As measured, SiC (4H, deep aluminium, possibly complex with carbon vacancy, for Al) is found to have a defect level above the valence band of 0.23 eV.